Reported measurements

Ga2O3 (C2/m, β, Mg-doped (010) substrate, direct absorption edge, polarised along the given axis, spectroscopic ellipsometry, along a*) by measurement -> optical gap 4.61 eV
AgGaGeS2Se2 (photon energy at absorption coefficient 300 cm-1, optical absorption edge, 100 K) by measurement -> optical gap 2.52 eV
SnS2 (film) by measurement -> optical gap 2.21 eV
ZnO (film, undoped, approximate) by measurement -> optical gap 3.2 eV
Sb2Se3 (film, electrodeposited, annealed at 200 C, optical absorption) by measurement -> optical gap 1.19 eV
Cu2ZnSiSe4 (orthorhombic wurtz-stannite, optical band edge) by measurement -> optical gap 2.33 eV
NaF (band gap or two-photon absorption threshold) by measurement -> optical gap 10.5 eV
Gd2O3 by measurement -> optical gap 5.4 eV
CuCrO2 (film, delafossite, Zn-doped, sol-gel) by measurement -> optical gap 3.05 eV
Se (amorphous) by measurement -> optical gap 1.82 eV
MoBi2(Se0.5Te0.5)5 (film, rhombohedral, as deposited, nanocrystalline, near-stoichiometric) by measurement -> optical gap 1.57 eV
ZnO (P63mc, film, wurtzite, doped with 2 wt.% Co, direct, absorbance Tauc plot) by measurement -> optical gap 3.36 eV
Cd2P3Cl (UV-visible absorption) by measurement -> optical gap 1.87 eV
TiO2 (tetragonal, along c, 0 K) by measurement -> optical gap 3.03 eV
GaP (indirect, approximate onset of photoacoustic signal, piezoelectric photoacoustic spectroscopy) by measurement -> optical gap 2.35 eV
GdB66 (optical absorption, 300 K) by measurement -> optical gap 0.73 eV
Ca5In2Sb6 (Pbam, Ca5Ga2As6 type, optical absorption) by measurement -> optical gap 0.64 eV
Si (amorphous, film, hydrogenated (a-Si:H), intrinsic, approximate) by measurement -> optical gap 1.7 eV
Fe0.14ZrSe2 (film, direct; minor FeSe and ZrO2 phases present, Tauc plot) by measurement -> optical gap 1.72 eV
InAs0.35Sb0.65 (film, approximate, infrared absorption) by measurement -> optical gap 0.08 eV
SnO2 (P42/mnm, rutile, direct, light polarised parallel to c, along c) by measurement -> optical gap 3.93 eV
CuInSe2 (film, two-stage selenized, Cu:In:Se = 24.8:24.9:50.3, 298 K) by measurement -> optical gap 1.02 eV
TeO2 (amorphous, film, as-deposited, reactively sputtered, stoichiometric, Tauc plot) by measurement -> optical gap 3.7 eV
Zn4In2S7 (powder, hexagonal, Kubelka-Munk, exponent 1/2 plot; nanosheet microspheres, diffuse reflectance) by measurement -> optical gap 2.79 eV
ZnO (P63mc, film, wurtzite, optical transmission) by measurement -> optical gap 3.26 eV
SnO2 (film, 2.4e+20 carriers per cm³, ALD film grown with H2O, n-type, Burstein-Moss shifted) by measurement -> optical gap 3.62 eV
La2S3 (I41/acd, β, direct, fundamental absorption edge) by measurement -> optical gap 2.6 eV
ZnO (P63mc, film, wurtzite, doped with 4 wt.% In, direct, absorbance Tauc plot) by measurement -> optical gap 3.07 eV
In2O3 (film, F-doped, CVD film) by measurement -> optical gap 3.5 eV
Ga2O3 (β, light polarised parallel to [001], along [001]) by measurement -> optical gap 4.56 eV
MgO (295 K) by measurement -> optical gap 7.77 eV
SnO2 (direct) by measurement -> optical gap 3.68 eV